Laboratory data

- Sr4Gd6Si6O24(OH)2 (apatite, hydrothermally synthesized): unit cell (experimental) a = 9.53 Å, c = 7 Å
- (NH4)2SO4 (mascagnite): unit cell (experimental) a = 5.99 Å, b = 10.64 Å, c = 7.8 Å
- NH4ClO4 (HO5 type (cubic), 528 K): unit cell (experimental) a = 7.65 Å
- ZnFe2O4 (Fd-3m, powder, spinel, in ZnO/ZnFe2O4 mixture from heated natural sphalerite, 1433 K): unit cell (experimental) a = 8.53 Å
- YBa2Cu3O6.66 (powder, orthorhombic, 296 K): unit cell (experimental) a = 3.834 Å, b = 3.884 Å, c = 11.713 Å
- Cu0.507Pb8.73Sb8.15I1.6S20.0: unit cell (experimental) b = 4.113 Å, c = 21.989 Å
- U4Ga20Pt11 (U4Ga20Ni11 type): unit cell (experimental) a = 21.15 Å, b = 4.272 Å, c = 15.691 Å
- Nd0.5Sr0.4Na0.1MnO3 (polycrystal, orthorhombic perovskite, Pbnm, 300 K): unit cell (experimental) a = 5.464 Å, b = 5.449 Å, c = 7.643 Å